composition	monoclinic angle β (measured) [°]
MnHAsO4(H2O) (krautite)	96.6
Pb2(NO3)(PO4)(H2O)	113
KOH	103.93
Ag3Pb4As4Sb7Mn2S24 (oyonite)	90.471
(NH4)4HPMo11NiO39 (powder, monoclinic)	109.58
CaTiSiO5 (sphene, monoclinic)	113.95
SrMn8O16 (strontiomelane, natural sample)	90.64
Na0.58Mn2O4(H2O)1.5 (powder, birnessite, subcell)	103.18
NbSe3 (monoclinic)	109.3
Al13Co4 (τ3-Al13Co4, primitive monoclinic, nanodomains intergrown with τ2 phase)	108
Li3CrF6 (β (β-Li3VF6 type))	94.81
KGa(BP2O7(OH)3) (monoclinic)	116.59